Experimental results

compound & method & density [g/cm³] \\
\hline
As (gray (metallic), rhombohedral) & experiment & 5.72 \\
Mg3Si4O14H6 (10 Å phase) & experiment & 2.65 \\